Experimental results

- Ga0.73In0.27P (at direct-indirect crossover composition, electroluminescence): band gap (measured) 2.26 eV
- ZnO (direct): band gap (measured) 3.36 eV